Reported measurements

formula & method & Schottky barrier for holes [eV] \\
\hline
Si (p-type, with GdSi2) & experiment & 0.71 \\
Ge (amorphous, film, 10 A Au on thick amorphous Ge film, with Au) & experiment & 0.26 \\
AlSb (vacuum cleaved, with Au, 77 K) & experiment & 0.59 \\
Si (p-type Si, with WSi2) & experiment & 0.43 \\
Si (polycrystalline CoSi2 film, lightly doped p-type Si, with CoSi2, 100 K) & experiment & 0.454 \\
GaP (p-type, with Au) & experiment & 0.72 \\
InP ((100) face, p-type, chemically etched surface, with Ni, 300 K) & experiment & 1.14 \\
Si (p-type, 1e14 cm-3 doping, evaporated metal, with Cu) & experiment & 0.72 \\
CdTe ((100) face, as-deposited electroless contact, HNO3-HBr-tartaric acid etch and washing, with Au) & experiment & 0.6 \\
GaAs (vacuum cleaved, with Pt, 77 K) & experiment & 0.48 \\
InP (p-type) & experiment & 0.77 \\
Si0.8Ge0.2 (film, p-type, fully strained 1800 A layer, with Al, 298 K) & experiment & 0.575 \\
Si (p-type, with Ag) & experiment & 0.43 \\
Si ((100) face, 3.6e+16 carriers per cm³, p-type, epitaxial NiSi2, facet bars on ~10% of interface area, with NiSi2) & experiment & 0.74 \\
InP (p-type, with Ti) & experiment & 0.74 \\
AlAs (interface Fermi level above valence band maximum, with Au) & experiment & 0.96 \\
Si ((100) face, epitaxial, uniform 8-fold interface, with NiSi2) & experiment & 0.73 \\
Si (p-type, polycrystalline contact, with Sb) & experiment & 0.73 \\
GaAs (p-type, with Pd) & experiment & 0.5 \\
GaAs ((110) face, in situ cleaved, p-type, with In) & experiment & 0.55 \\
GaAs ((100) face, p-type, with Cu) & experiment & 0.45 \\
GaSe (p-type, Au-GaSe-Al thin-flake structure, with Au) & experiment & 0.52 \\
InP (with Au) & experiment & 0.77 \\
GaP (chemically prepared surface, with Au, 298 K) & experiment & 0.715 \\
CdTe (p-type, with Au) & experiment & 0.73 \\
Si (p-type, etched surface, with Cu) & experiment & 0.46 \\
C (Fd-3m, film, (100) face, diamond, B-doped about 1e17 cm-3, with Ni, 298 to 773 K) & experiment & 0.61 \\
Si (p-type Si, not corrected for image force, with GdSi2) & experiment & 0.71 \\
Si (low-doped p-type, with CoSi2) & experiment & 0.43 \\
SnS (p-type, average value, with Ag) & experiment & 0.649 \\
GaAs (p-type, effective barrier through 5 nm AlAs interlayer, with MnAl) & experiment & 0.59 \\
Si (p-type, no implant, with Ti) & experiment & 0.6 \\